As measured, YB4 (in the basal plane, 293 K) is found to have a resistivity of 28 μΩ cm.